Laboratory data

| composition | melting point [K], experimental |
|---|---|
| Dy (cI) | 1680 |